Values from experiment

By experiment, one obtains for Zn (atomisation enthalpy at 298 K, from standard state, 298 K) a cohesive energy of 130.42 kJ/mol.
Measurements on Sc (P63/mmc, hcp, standard enthalpy of atomization, 298 K) yield a cohesive energy of 378 kJ/mol.